Reported measurements

compound & method & electronic permittivity \\
\hline
TlBr & experiment & 5.34 \\
In2O3 (Ia-3, bixbyite) & experiment & 4.6 \\
C (Fd-3m, diamond, square of refractive index) & experiment & 5.7 \\
AgGaS2 (I-42d, along c, 300 K) & experiment & 5.5 \\